Measured properties

compound, source, density [g/cm³]
TeF4, measured, 4.21
TlCl3(H2O)4, measured, 3
"Li (Im-3m, bcc, 273 K)", measured, 0.5
"Co2TiO4 (Fd-3m, spinel)", measured, 5.07
MgAl2O4 (1000 K), measured, 3.512
"MnO (Fm-3m, manganosite, approximate, natural mineral)", measured, 5.4
LiAlO2 (γ), measured, 2.605
"Ta (Im-3m, bcc, 298 K)", measured, 16.4